[measured] HgBa2Ca4Cu5O12 (Hg-1245, as-prepared, overdoped, excess oxygen): unit cell = a = 3.848 Å, c = 22.149 Å